Table 9. Band-gap energy of some solids
Material	E_g (eV)
Sr2SnSe3F2	2.24
calcium fluoride (CaF2)	12.0